Laboratory data

Experiment gives RbTiOPO4 (d31) a second-harmonic coefficient of 3.3 pm/V. Experiments find that ZnO (at 1058 nm, d15) has a second-harmonic coefficient of 1.93 pm/V. Experiment gives LiNbO3 (at 1064 nm, d33, doped with 1% MgO) a second-harmonic coefficient of 24.9 pm/V. Experiments find that NH4H2PO4 (d14) has a second-harmonic coefficient of 0.5 pm/V. Experiments find that KH2AsO4 (at 1060 nm, d14) has a second-harmonic coefficient of 0.46 pm/V. Experiment gives HgS (at 10600 nm, α (cinnabar), d11) a second-harmonic coefficient of 50 pm/V. Experiment gives InAs (at 1058 nm, cubic, class -43m, d14) a second-harmonic coefficient of 364 pm/V. Experiment gives HgS (at 10600 nm, trigonal (32), d11) a second-harmonic coefficient of 50.3 pm/V. Experiments find that BaTiO3 (at 1064.2 nm, d33, point group 4mm) has a second-harmonic coefficient of 6.8 pm/V. Experiment gives KH2PO4 (at 1058.2 nm, chi(2)zxy, equal to 2 d36) a second-harmonic coefficient of 0.94 pm/V. Experiment gives NH4H2PO4 (at 632.8 nm, d36) a second-harmonic coefficient of 0.57 pm/V. Experiments find that KNbO3 (at 1064 nm, d15, relative measurement) has a second-harmonic coefficient of 9.2 pm/V. Experiment gives LiNbO3 (at 1064 nm, d31) a second-harmonic coefficient of -4.3 pm/V. Experiment gives KH2PO4 (at 1060 nm, d14) a second-harmonic coefficient of 0.5 pm/V. Experiments find that LiH2PO3 (at 1064 nm, d32, relative to quartz d11) has a second-harmonic coefficient of 0.16 pm/V. Experiment gives HIO3 (α, d36) a second-harmonic coefficient of 4.13 pm/V. Experiment gives NH4H2PO4 (point group -42m, d36) a second-harmonic coefficient of 0.57 pm/V. Experiments find that Ba2NaNb5O15 (at 1064.2 nm, d31, point group mm2) has a second-harmonic coefficient of -12.8 pm/V. Experiments find that AgGaSe2 (d36) has a second-harmonic coefficient of 33.731 pm/V. Experiment gives AgGaS2 (at 10600 nm, d36, measured relative to GaAs d36) a second-harmonic coefficient of 11.1 pm/V. Experiment gives KH2PO4 (d36, reference value) a second-harmonic coefficient of 0.39 pm/V. Experiment gives Gd2(MoO4)3 (at 1064 nm, d31, mm2 phase) a second-harmonic coefficient of -2.49 pm/V. Experiment gives AgGaSe2 (d36) a second-harmonic coefficient of 34 pm/V. Experiment gives Ba2NaNb5O15 (d32) a second-harmonic coefficient of -14.7 pm/V. Experiment gives CsH2AsO4 (tetragonal, d36) a second-harmonic coefficient of 0.402 pm/V. Experiments find that Te (at 10600 nm, d11) has a second-harmonic coefficient of 649 pm/V. Experiment gives LiNbO3 (at 1152 nm, d22) a second-harmonic coefficient of 2.41 pm/V. Experiment gives La2CaB10O19 (d22, relative to KDP d36 = 0.39 pm/V) a second-harmonic coefficient of 0.484 pm/V. Experiment gives LiTaO3 (at 1064 nm, trigonal, d33, congruent) a second-harmonic coefficient of 13.8 pm/V. Experiments find that LiTaO3 (at 1313 nm, d33, absolute value) has a second-harmonic coefficient of 10.7 pm/V. Experiment gives RbTiOPO4 (at 1064 nm, d32) a second-harmonic coefficient of 4.1 pm/V. Experiments find that AgGaS2 (I-42d, chalcopyrite, d36) has a second-harmonic coefficient of 12 pm/V.